Laboratory data

SrCuO2 (Cu1-O1 bond in double chains, for Cu-O) | experimental | bond length 1.91 Å
ZrSiO4 (I41/amd, zircon, longer of two Zr-O distances, for Zr-O) | experimental | bond length 2.27 Å
Fe(NO3)3(H2O)9 (P21/c, mean, for Fe-O) | experimental | bond length 1.986 Å
AgBiSe2 (low-temperature hP12, Ag(1)-Se(2), shortest Ag-Se, for Ag-Se) | experimental | bond length 2.82 Å
U2MnN3 (Immm, for U-N) | experimental | bond length 2.42 Å
AuBrSe (bridging Se, shorter of two distances, for Au-Se) | experimental | bond length 2.45 Å
SmMgF4 (Cmcm, for Sm-F) | experimental | bond length 2.416 Å
La2CuO4 (in-plane, approximate, for Cu-O) | experimental | bond length 1.89 Å
In4Te3 (Pnnm, In4Se3 type, for In-In) | experimental | bond length 2.77 Å
EuErCuSe3 (Cmcm, KZrCuS3 type, average over coordination polyhedron, for Cu-Se) | experimental | bond length 2.468 Å
CsReCl4 (shortest of three Re-Cl bond types in Re3Cl12 cluster, for Re-Cl) | experimental | bond length 2.36 Å
Os (shorter of two near-neighbour distances, for Os-Os) | experimental | bond length 2.68 Å
Ca2CrO4Cl (Pbcm, shorter of two Cr-O distances, for Cr-O) | experimental | bond length 1.685 Å
Al3Zr4 (Al3Zr4 type (hP7), for Al-Al) | experimental | bond length 2.72 Å
YbCl2 (Pbca, SrI2 type, shortest Yb-Cl distance, for Yb-Cl) | experimental | bond length 2.757 Å
Gd4Cl3I3C2 (C2 units assigned as ethanide (C2 6-), for C-C) | experimental | bond length 1.44 Å
Li3N (Li(1)-N distance, for Li-N) | experimental | bond length 1.938 Å
Mg0.33Fe0.67O (Fm-3m, NaCl type, for (Mg,Fe)-O) | experimental | bond length 2.14 Å
TiO2 (P42/mnm, rutile, the other two bonds of the octahedron, for Ti-O) | experimental | bond length 1.984 Å
ZnS (P63mc, wurtzite, three longer bonds, for Zn-S) | experimental | bond length 2.35 Å
LiGe2N3 (LiSi2N3 type, orthorhombic, average, for Ge-N) | experimental | bond length 1.82 Å
Hf (Im-3m, bcc (A2), high-temperature phase, above 2013 K, for Hf-Hf) | experimental | bond length 3.126 Å
KAl2(AlSi3)O10(OH)2 (P3112, muscovite-3T, mean over tetrahedral site T(1), about Si0.62Al0.38, for (Si,Al)-O) | experimental | bond length 1.67 Å
Cu (foil, for Cu-Cu) | experimental | bond length 2.55 Å